Measured properties

Experiment gives K2As2F8O2 a unit cell of a = 5.19 Å, b = 5.83 Å, c = 13.53 Å.
Experiments find that KGaGe3O8 (powder, paracelsian type) has a unit cell of a = 9.492 Å, b = 9.893 Å, c = 8.72 Å.
Experiments find that Cu2Se (berzelianite, cubic) has a unit cell of a = 5.85 Å.
Experiments find that NH4HSO4 (monoclinic, centrosymmetric P2_1/c, pseudo-orthorhombic cell B2_1/a, Z = 16, 298 K) has a unit cell of a = 24.9 Å.
Experiments find that Pb2Ag5Sb13S24 (roschinite) has a unit cell of a = 12.946 Å, b = 19.048 Å, c = 4.236 Å.
Experiment gives Cu5FeS4 (bornite, pseudo-tetragonal cell) a unit cell of a = 10.95 Å, c = 21.86 Å.
Experiments find that BaO2(H2O)8 (P4/mcc, tetragonal) has a unit cell of a = 6.51 Å, c = 11.5 Å.
Experiment gives SiO2 (P213, β-cristobalite) a unit cell of a = 7.16 Å.
Experiments find that CuCl2 has a unit cell of a = 6.814 Å, b = 3.296 Å.
Experiment gives SmH3 (P63/mmc) a unit cell of a = 3.77 Å, c = 6.77 Å.
Experiments find that ZrHg (P4/mmm, L1_0) has a unit cell of a = 4.45 Å, c = 4.17 Å.
Experiment gives K2Pb(BeF4)2 (R-3m, palmierite type) a unit cell of a = 5.455 Å, c = 20.5 Å.
Experiments find that Mn (P4132, β, high-purity sublimed Mn) has a unit cell of a = 6.3 Å.
Experiments find that Ca6Fe9O6(PO4)9(H2O)9 (mitridatite) has a unit cell of a = 17.52 Å, b = 19.35 Å, c = 11.25 Å.
Experiment gives LiFe0.5Mn0.5O2 (LiFeO2 structure) a unit cell of a = 4.184 Å.
Experiment gives HfNi0.36S2 a unit cell of a = 6.27 Å, b = 3.62 Å, c = 5.821 Å.
Experiment gives K2Mg(SO4)2(H2O)6 (picromerite) a unit cell of a = 9.06 Å, b = 12.26 Å, c = 6.11 Å.
Experiments find that Mn2O3 (tetragonally deformed spinel, axes of the deformed cubic spinel cell) has a unit cell of a = 8.1 Å, c = 9.4 Å.
Experiments find that Pb7F12Cl2 (P-6) has a unit cell of a = 10.274 Å, c = 3.988 Å.
Experiment gives Ni3Pb2S2 (rhombohedral (shandite)) a unit cell of a = 5.595 Å.
Experiments find that HgBa2CuO4 (polycrystal, Hg-1201, overdoped with excess oxygen, non-superconducting, high-pressure synthesis) has a unit cell of a = 3.868 Å, c = 9.47 Å.
Experiments find that NiP2 (NiP2 type, monoclinic) has a unit cell of b = 5.615 Å.
Experiments find that NiMn2O4 (Fd-3m, spinel) has a unit cell of a = 8.403 Å.
Experiments find that SnI4(S8)2 (orthorhombic) has a unit cell of a = 20.885 Å.
Experiment gives RbCuCrF6 (powder, cubic) a unit cell of a = 10.17 Å.
Experiments find that Er (P63/mmc, hcp, 293 K) has a unit cell of a = 3.539 Å, c = 5.601 Å.
Experiment gives KCl (fcc) a unit cell of a = 6.3 Å.
Experiments find that NaAlSi3O8 (high-albite, heat-treated natural specimen) has a unit cell of a = 8.149 Å, b = 12.88 Å, c = 7.106 Å.
Experiments find that Lu2CoGa3 (P63/mmc) has a unit cell of a = 8.659 Å.
Experiment gives NaGd9(SiO4)6O2 (P63/m, powder, apatite) a unit cell of a = 9.419 Å, c = 6.878 Å.
Experiments find that U2N3 (β, La2O3 type, substoichiometric U2N3-x) has a unit cell of a = 3.696 Å.
Experiments find that EuMnTiO5 (HoMn2O5 type) has a unit cell of a = 7.46 Å, b = 8.6 Å, c = 5.805 Å.